Measured properties

Nb (bcc, dilute solution, for N) | measured | activation energy of diffusion 1.5134 eV
NaCl (Zn2+ from thin surface layer, very dilute, effective value, approximate fit, for Zn) | measured | activation energy of diffusion 0.46 eV
NaAl11O17 (β-alumina, apparent self-diffusion, fit excluding 425 C anneal, for O, 623 to 771 K) | measured | activation energy of diffusion 1.2 eV
Ge (high-defect crystal, for Co, 1023 to 1123 K) | measured | activation energy of diffusion 0.88 eV
Ti0.643Nb0.357 (Im-3m, β (bcc), straight-line Arrhenius fit, for Nb) | measured | activation energy of diffusion 2.68 eV
Mg (for Mg, 741 to 900 K) | measured | activation energy of diffusion 1.3877 eV
PbSe (tracer, at minimum total pressure composition, for Se, 623 to 1123 K) | measured | activation energy of diffusion 0.63 eV
Si (singly negative vacancy term, scales n/ni, for As) | measured | activation energy of diffusion 4.05 eV
Ta (Im-3m, bcc, dilute limit, below 250 K, for H) | measured | activation energy of diffusion 0.042 eV
GaAs (rapid thermal processing, As overpressure, for Sn, 1123 to 1273 K) | measured | activation energy of diffusion 3.2 eV
Si (Fd-3m, diamond, for Si, 1128 to 1448 K) | measured | activation energy of diffusion 4.65 eV
Cu (self-diffusion, without dislocation short-circuit contribution, for Cu) | measured | activation energy of diffusion 2.15 eV
KF (anion vacancy component, for F, 470 to 1090 K) | measured | activation energy of diffusion 1.35 eV
WC (for C, 2238 to 2643 K) | measured | activation energy of diffusion 3.8161 eV
W (Im-3m, bcc, for W) | measured | activation energy of diffusion 6.1577 eV
Si (intrinsic (low dopant concentration), for As) | measured | activation energy of diffusion 4.2 eV